Experimental results

| composition | bond length [Å], measured |
|---|---|
| Zr (P63/mmc, hcp, for Zr-Zr, 298 K) | 3.179 |
| CeCo2Si2 (I4/mmm, ThCr2Si2 type, for Si-Si) | 2.505 |
| Ga2O3 (β, tetrahedral Ga site, for Ga-O) | 1.841 |
| Ba2Zn(P3O9)2(H2O)10 (C2/c, mean over 6-coordinate Zn site, for Zn-O) | 2.06 |